Measurements on Al (Drude fit to measurements, epsilon infinity taken as 1) yield a plasma energy of 15 eV.
By experiment, one obtains for KC24 (stage-2 graphite intercalation compound, in the basal plane) a plasma energy of 4.1 eV.
By experiment, one obtains for Pt (Fm-3m, fcc) a plasma energy of 5.2 eV.
Measurements on TiN yield a plasma energy of 7 eV.
By experiment, one obtains for SN (along b, 298 K) a plasma energy of 6.9 eV.
Measurements on K(NH3)4.11C24 (stage-1 graphite intercalation compound, in the basal plane) yield a plasma energy of 3.3 eV.
Measurements on Al (film, intraband Drude strength, 298 K) yield a plasma energy of 13 eV.
By experiment, one obtains for NbSe3 (along chain direction) a plasma energy of 1.1 eV.
Measurements on Na (from optical plasma edge, core polarisation neglected) yield a plasma energy of 5.9 eV.